Experiments find that Pt (chemisorption enthalpy, for O2) has a heat of adsorption of 293 kJ/mol.